| compound | static permittivity, measured |
|---|---|
| Ba60Mg20Ta34W3Ti3O180 (ceramic, sintered at 1550 C) | 20 |
| SnO (tP4) | 9.72 |
| BaTiO3 (manufacturer's value, 293 K) | 4500 |
| Sr3ZnNb2O9 (ceramic, perovskite, 9.2 GHz) | 40 |
| Ca(Li0.3333Nb0.6667)0.93Zr0.07O3 (ceramic, orthorhombic perovskite, microwave frequency, oxygen-deficient (O3-delta)) | 28.9 |
| Ta2O5 (film, anodic oxide) | 23 |
| ZnSe (cubic, constant stress, 298 K) | 9.12 |
| BaSO4 (baryte, along a) | 7.62 |
| MgTiO3 (ceramic, approximate, at 9 GHz) | 17 |
| Ta2O5 (film, anodised thin film) | 27 |
| LiF (at 1 MHz, 293 K) | 9.27 |
| K0.45Sr0.55La0.06Nb1.73O5.19 (composition is that of the melt, along c, 298 K) | 1650 |
| Ca0.65La0.343Y0.007Ti0.65Al0.35O3 (ceramic, microwave frequency, sintered at 1500 C) | 45.8 |
| S (sublimed, at 100 Hz to 1 kHz, 298 K) | 3.69 |
| ErTiTaO6 (Pbcn, ceramic, euxenite, at microwave frequency) | 20.6 |
| Ba0.77Ca0.23TiO3 (at 1 kHz, approximate) | 1000 |
| PbCd0.25Mn0.25Ta0.5O3 (ceramic, pyrochlore type, pseudocubic, at 300 MHz, approximate, 298 K) | 180 |
| Al2O3 (high purity, at 2.45 GHz, 298 K) | 8.9 |
| MgF2 (tetragonal, in the basal plane) | 5.5 |
| MgWO4 (P2/c, ceramic, wolframite, at microwave frequency) | 13.5 |
| Pb0.5Ca0.5Cr0.5Nb0.5O3 (ceramic, at microwave frequency) | 43 |
| Ba4(Sm0.2Nd0.8)9.333Ti18O54 (ceramic, at 3.9 GHz) | 85 |
| Ca0.1Sr1.9Bi4Ti5O18 (film, Aurivillius, at 100 kHz, sol-gel film) | 795 |
| Bi0.36Pb0.64Sc0.36Ti0.6144Fe0.0256O3 (ceramic, doped with 1 mol% Mn) | 782 |
| ZnS (component 11, clamped, at 10 kHz, 77 K) | 8.08 |
| Si (298 K) | 12.1 |
| PbSc0.5Ta0.5O3 (ceramic, at 1 kHz, under 4 V/um bias, 313 K) | 2000 |
| BaTiO3 (tetragonal, small-signal, approximate, along c) | 150 |
| Si (pure intrinsic, no free-carrier contribution, 298 K) | 11.67 |
| LiNbO3 (R3c, unclamped, along c) | 30 |
| Sm2O3 (film, polycrystalline or ALD thin film) | 10 |
| Nd2Ba0.5Ca0.5ZnO5 (ceramic, microwave frequency) | 26.4 |